BeO (P63mc, wurtzite, 1273 K) was studied experimentally, and its thermal conductivity equals 20.5 W/(m K).

Si0.7Ge0.3 (diamond, lattice part, approximate, 300 K) was studied experimentally, and its thermal conductivity equals 10 W/(m K).

As measured, Mo (1773 K) is found to have a thermal conductivity of 84 W/(m K).

FeSi2 (ceramic, doped thermoelectric material, sintered, 670 K) was studied experimentally, and its thermal conductivity equals 3.5 W/(m K).

Ag (99.99+% pure, 293 K) was studied experimentally, and its thermal conductivity equals 427 W/(m K).

SiC (ceramic, commercial seal-face grade, density 3.1 g/cm3) was studied experimentally, and its thermal conductivity equals 84 W/(m K).

As measured, ZrSiO4 (zircon, single crystal or low-porosity sintered, 1273 K) is found to have a thermal conductivity of 4.18 W/(m K).

Al2O3 (ceramic, 99.5% Al2O3 substrate, 293 K) was studied experimentally, and its thermal conductivity equals 35 W/(m K).

Pt0.442Rh0.558 (300 K) was studied experimentally, and its thermal conductivity equals 47.1 W/(m K).

As measured, GaN (hexagonal) is found to have a thermal conductivity of 210 W/(m K).

As measured, B4C is found to have a thermal conductivity of 42 W/(m K).

W (extrapolated from 323 K, 300 K) was studied experimentally, and its thermal conductivity equals 182 W/(m K).